Experimental results

As measured, Mn (rounded to nearest 10 C) is found to have a melting point of 1240 °C.

As measured, S (rhombic α) is found to have a melting point of 113 °C.

Si (diamond type) was studied experimentally, and its melting point equals 1410 °C.

As measured, Li10(CrO4)3(OH)4 is found to have a melting point of 430 °C.

Li2CdGeS4 (possibly incongruent, residual Li2Sx flux present) was studied experimentally, and its melting point equals 892 °C.

As measured, LiOH is found to have a melting point of 471.3 °C.

As measured, Al2O3 (R-3c, corundum, ruby, 0.05 wt% Cr2O3) is found to have a melting point of 2040 °C.

As measured, GaS is found to have a melting point of 970 °C.

KBr was studied experimentally, and its melting point equals 727 °C.

As measured, ScC (cubic) is found to have a melting point of 1800 °C.

TiN was studied experimentally, and its melting point equals 2880 °C.

As measured, UO2 (cubic) is found to have a melting point of 2847 °C.

As measured, SiCl3(NCS) is found to have a melting point of -75 °C.

As measured, Na2FeS2 (incongruent) is found to have a melting point of 660 °C.

NaAlGe3O8 (feldspar) was studied experimentally, and its melting point equals 1067 °C.

SrI2 was studied experimentally, and its melting point equals 528 °C.